composition, source, refractive index
"LiNbO3 (at 532 nm, trigonal, congruent melt, along c)", measured, 2.235